{"formula": "RbTlO2 (R-3m, α-NaFeO2 type)", "source": "lab-measured", "unit cell": "a = 3.46 Å, c = 19.1 Å"}